{"formula": "SiC (ceramic, engineering ceramic)", "source": "measured", "linear thermal expansion coefficient [10⁻⁶/K]": 4}
{"formula": "U (along a, 90 K)", "source": "measured", "linear thermal expansion coefficient [10⁻⁶/K]": 23.9}
{"formula": "Na", "source": "measured", "linear thermal expansion coefficient [10⁻⁶/K]": 72.5}
{"formula": "Na2Si2O5 (amorphous, glass)", "source": "measured", "linear thermal expansion coefficient [10⁻⁶/K]": 14.6}